composition & method & melting point [°C] \\
\hline
H2Te & experiment & -51 \\
Na2TiF6 (decomposes and volatilises on melting) & experiment & 700 \\
Na2SiO3(H2O)5 & experiment & 72.2 \\
W2C (congruent, maximum of melting curve) & experiment & 2785 \\
ZnP2 & experiment & 1040 \\
TlAg(NO3)2 & experiment & 82.3 \\
FePO4 (congruent) & experiment & 1240 \\
UAl4 (incongruent, peritectic to UAl3) & experiment & 730 \\
Pt (Fm-3m, fcc) & experiment & 1763 \\
YCo5 (incongruent, peritectic temperature) & experiment & 1352 \\
KMgF3 (perovskite) & experiment & 1090 \\
CaCl2 (hydrophilite) & experiment & 782 \\
POCl3 & experiment & 1.25 \\
Pb3Bi2S6 (incongruent) & experiment & 804 \\
CuI (cubic) & experiment & 606 \\
SnBr4 & experiment & 25.5 \\